Measurements on Al2O3 (polycrystal, 200 K) yield a linear thermal expansion coefficient of 3.3 10⁻⁶/K.
By experiment, one obtains for LiAlSiO4 (β-eucryptite, Al/Si disordered, crystallised from glass, along a, 20 to 298 K) a linear thermal expansion coefficient of -1.04 10⁻⁶/K.
By experiment, one obtains for VB2 (hexagonal) a linear thermal expansion coefficient of 7.56 10⁻⁶/K.
By experiment, one obtains for CaS (273 to 1123 K) a linear thermal expansion coefficient of 14.7 10⁻⁶/K.
By experiment, one obtains for Al2O3 (sapphire, 293 to 1273 K) a linear thermal expansion coefficient of 8.6 10⁻⁶/K.
By experiment, one obtains for W (298 K) a linear thermal expansion coefficient of 4.68 10⁻⁶/K.
Measurements on Pu (δ, 583 to 725 K) yield a linear thermal expansion coefficient of -11.3 10⁻⁶/K.
Measurements on Se (hexagonal, average over crystal axes, 140 K) yield a linear thermal expansion coefficient of 20.2 10⁻⁶/K.
Measurements on Y3Al5O12 (310 K) yield a linear thermal expansion coefficient of 6.9 10⁻⁶/K.
Measurements on InN (along c, 190 K) yield a linear thermal expansion coefficient of 2.7 10⁻⁶/K.
Measurements on Ti4AlN2.9 (413 MAX phase, along c) yield a linear thermal expansion coefficient of 8.8 10⁻⁶/K.
Measurements on Sc (along c, 800 K) yield a linear thermal expansion coefficient of 15.5 10⁻⁶/K.
Measurements on Rb (298 K) yield a linear thermal expansion coefficient of 88.1 10⁻⁶/K.
By experiment, one obtains for LaB6 (293 to 1073 K) a linear thermal expansion coefficient of 6.4 10⁻⁶/K.
Measurements on KTh2(PO4)3 (monoclinic, along a, 298 to 1173 K) yield a linear thermal expansion coefficient of 7.7 10⁻⁶/K.
By experiment, one obtains for SrZr4P6O24 (overall, not along one axis) a linear thermal expansion coefficient of 3.16 10⁻⁶/K.
Measurements on Al2O3 (ceramic, hot pressed, 100% dense, 293 to 1273 K) yield a linear thermal expansion coefficient of 8.01 10⁻⁶/K.
Measurements on ZnO (P63mc, wurtzite, along c, 273 to 673 K) yield a linear thermal expansion coefficient of 5 10⁻⁶/K.
By experiment, one obtains for NaClO3 (430 K) a linear thermal expansion coefficient of 53.94 10⁻⁶/K.
By experiment, one obtains for SiO2 (β quartz, mean from 25 C, includes α-β transition, 298 to 848 K) a linear thermal expansion coefficient of 27.8 10⁻⁶/K.
Measurements on MgO (ceramic, mean up to the stated temperature) yield a linear thermal expansion coefficient of 15.9 10⁻⁶/K.
By experiment, one obtains for CaCO3 (aragonite, along principal axis 2 of 3) a linear thermal expansion coefficient of 16 10⁻⁶/K.
By experiment, one obtains for Mo (83 to 273 K) a linear thermal expansion coefficient of 4.158 10⁻⁶/K.
Measurements on SiC (298 to 1673 K) yield a linear thermal expansion coefficient of 4.4 10⁻⁶/K.
By experiment, one obtains for SiO2 (amorphous, optical fiber, typical value) a linear thermal expansion coefficient of 0.54 10⁻⁶/K.
By experiment, one obtains for KTaO3 (Pm-3m, cubic perovskite) a linear thermal expansion coefficient of 6.7 10⁻⁶/K.
By experiment, one obtains for Cd (hexagonal, in the basal plane, 298 K) a linear thermal expansion coefficient of 19 10⁻⁶/K.
Measurements on SiO2 (amorphous, flame fused quartz (Type II), 243 to 343 K) yield a linear thermal expansion coefficient of 0.51 10⁻⁶/K.
Measurements on AgBr (cubic) yield a linear thermal expansion coefficient of 35 10⁻⁶/K.
By experiment, one obtains for KH2PO4 (in the basal plane, 200 K) a linear thermal expansion coefficient of 21.6 10⁻⁶/K.
Measurements on Th (fcc, 294 K) yield a linear thermal expansion coefficient of 12.3 10⁻⁶/K.
By experiment, one obtains for Ga2O3 (β, mean, above room temperature, along [100]) a linear thermal expansion coefficient of 1.54 10⁻⁶/K.